Reported measurements

Researchers measured V0.9894Ti0.0106 (1 wt.% Ti, brittle, contains interstitial impurities, 298 K) and found that its Vickers hardness is 2.863 GPa. When TiN (ceramic, 96% dense, 250 nm grains, 2.3-3 wt% oxygen) is measured, the Vickers hardness is 18 GPa.